KEuO2 (R-3m, powder, α-NaFeO2 type) | measured | unit cell a = 3.53 Å, c = 18.58 Å
TiS3 (monoclinic, ZrSe3 type) | measured | unit cell a = 4.97 Å, b = 3.42 Å, c = 8.78 Å